Mg (P63/mmc, hcp) by measurement -> heat of fusion 9.2 kJ/mol
InSb by measurement -> heat of fusion 51 kJ/mol
Eu by measurement -> heat of fusion 8.37 kJ/mol
GaSb by measurement -> heat of fusion 66.94 kJ/mol
SbI3 by measurement -> heat of fusion 22.8 kJ/mol
CuCl by measurement -> heat of fusion 7.08 kJ/mol
SrF2 (cubic) by measurement -> heat of fusion 29.7 kJ/mol
Ba (Im-3m, bcc) by measurement -> heat of fusion 7.7 kJ/mol
Na by measurement -> heat of fusion 2.65 kJ/mol
HBr (solid) by measurement -> heat of fusion 2.41 kJ/mol
HBr (solid, at the melting point) by measurement -> heat of fusion 2.4 kJ/mol
Ga by measurement -> heat of fusion 5.594 kJ/mol